{"formula": "S (monoclinic (prismatic), specific gravity, given as a ratio to the octahedral form)", "source": "measured", "density [g/cm³]": 1.91}
{"formula": "BaMgF4", "source": "measured", "density [g/cm³]": 4.5}
{"formula": "MgCO3(H2O)5 (P21/m, lansfordite)", "source": "measured", "density [g/cm³]": 1.692}
{"formula": "EuBa2NbO6 (Fm-3m)", "source": "measured", "density [g/cm³]": 6.75}
{"formula": "BaAl3(PO4)2(OH)5(H2O) (gorceixite)", "source": "measured", "density [g/cm³]": 3.1}
{"formula": "SiC (F-43m, β, 1273 K)", "source": "measured", "density [g/cm³]": 3.125}
{"formula": "Eu (initial density of shock samples)", "source": "measured", "density [g/cm³]": 5.19}
{"formula": "Sr6Al2Sb6 (orthorhombic, calculated from the unit cell)", "source": "measured", "density [g/cm³]": 4.58}
{"formula": "HgI2 (β, orthorhombic)", "source": "measured", "density [g/cm³]": 6.09}
{"formula": "SiC (hexagonal)", "source": "measured", "density [g/cm³]": 3.16}
{"formula": "MgSiO3 (monoclinic, 298 K)", "source": "measured", "density [g/cm³]": 3.192}
{"formula": "B (t'-B52)", "source": "measured", "density [g/cm³]": 2.493}